Experimental results

composition, source, isomer shift [mm/s]
"V2O3 (polycrystal, relative to iron metal, 57Fe-doped sample, for Fe, 300 K)", experimental, 0.67
"Fe2O3 (hematite, relative to alpha-Fe; hematite component in soil, A horizon min, for Fe, 298 K)", experimental, 0.36
"FeOOH (akaganeite (β), relative to alpha-Fe, for Fe, 298 K)", experimental, 0.35
"Fe2O3 (hematite (α), relative to metallic iron, for Fe, 298 K)", experimental, 0.34
"K4Fe(CN)6 (centre shift relative to sodium nitroprusside, low-spin Fe(II), for Fe)", experimental, 0.21
"Al65Cu20Fe15 (film, icosahedral quasicrystal, relative to alpha-Fe at room temperature, effective value, for Fe, 298 K)", experimental, 0.24
"Fe2O3 (powder, ε, orthorhombic, against metallic iron; Fe1 and Fe2 sites, for Fe, 298 K)", experimental, 0.37
"K4Fe(CN)6(H2O)3 (centre shift relative to sodium nitroprusside, for Fe)", experimental, 0.21
"(Y0.84Sr0.16)Sr2Cu2.77Fe0.01(SO4)0.22O6.12 (Pmmm, polycrystal, vs metallic Fe at RT; species B, fivefold pyramidal Cu(1) site, for Fe, 298 K)", experimental, 0.058
"TeF6 (against 125I/Cu, for Te)", experimental, -1.4
"FeCr (sigma, relative to alpha-Fe, one of four inequivalent Fe sites, for Fe, 298 K)", experimental, 0.072
"FeN0.102 (austenite (fcc), vs α-Fe at RT; Fe with 2 N in first shell, m in second; ordered-structure fit, for Fe)", experimental, 0.29
"FeO(OH) (α, relative to Fe metal, for Fe, 291 K)", experimental, 0.35
"Fe2O3 (maghemite (γ), relative to alpha-Fe; sextet with 50.5 T field, for Fe, 300 K)", experimental, 0.41
"SnF2 (relative to β-Sn, for Sn, 77 K)", experimental, 0.8
"FeF3 (relative to Fe metal, for Fe, 4.2 K)", experimental, 0.56
"EuAl3 (153Eu 83-keV transition, relative to Eu2O3, for Eu, 4.2 K)", experimental, 0.38
"FeTa2O6 (tapiolite, centre shift vs Fe, octahedral Fe2+, for Fe, 298 K)", experimental, 1.1
"Rb2TeI6 (against 125I/Cu, for Te, 80 K)", experimental, 1.5
"BaH4TeO6 (against 125I/Cu, for Te, 80 K)", experimental, -0.87
"Fe2O3 (maghemite, against metallic Fe, tetrahedral A site, for Fe, 4 K)", experimental, 0.36
"Cu2ZnSnSe4 (relative to BaSnO3 source, for Sn)", experimental, 1.7
"Ga2Se3 (relative to 57Co in Cr; dilute Fe impurity, 2 at.% 57Fe added, for Fe, 80 K)", experimental, 0.65
"FeS (P-62c, troilite, relative to room-temperature α-Fe; natural troilite in L6 chondrite, for Fe, 298 K)", experimental, 0.66